Reported measurements

| composition | standard entropy [J/(mol K)], measured |
|---|---|
| PbO (P4/nmm, litharge, tetragonal, B10 type, 298 K) | 65.3 |
| NiSb (P63/mmc, B8, 298 K) | 78.2 |
| Fe0.947O (wustite, 298.15 K) | 57.59 |
| Na2H2P2O7 (monoclinic, 298 K) | 220 |
| Er (P63/mmc, hcp, 298 K) | 73.18 |
| Ca2Mg5Si8O22(OH)2 (298 K) | 548.9 |
| Li2O2 (hexagonal, 298 K) | 58.2 |
| CaSO4(H2O)0.5 (β, microcrystalline) | 134.3 |